Measured properties

composition & method & heat of fusion [kJ/mol] \\
\hline
HgCl2 (orthorhombic) & experiment & 19.4 \\
BF3 & experiment & 4.6 \\
LiPO3 & experiment & 21.82 \\
ThO2 (Fm-3m, fluorite) & experiment & 90 \\
TeF4 & experiment & 23 \\
InCl & experiment & 9.2 \\
Cu & experiment & 13.39 \\
Se (gray (γ), hexagonal) & experiment & 6.7 \\
V (Im-3m, bcc) & experiment & 23 \\
K & experiment & 2.32 \\
SbCl3 & experiment & 12.7 \\
Mg2Si & experiment & 85.83 \\
Sb & experiment & 20 \\
SnI2 & experiment & 18 \\
CsNO2 & experiment & 10.9 \\
Hg (solid) & experiment & 2.29 \\
LiNO3 & experiment & 25.35 \\
YbF3 & experiment & 29.74 \\
Si (Fd-3m, diamond) & experiment & 46.47 \\
NiI2 & experiment & 48 \\
Ca3(BO3)2 (R-3c) & experiment & 148.53 \\
O2 (solid) & experiment & 0.445 \\
Sr(OH)2 & experiment & 21.02 \\
CaSiO3 (pseudowollastonite) & experiment & 57 \\